| compound | ordered moment [μB], measured |
|---|---|
| Nd2Co7B3 (P6/mmm, 1a site, for Nd, 2 K) | 1.9 |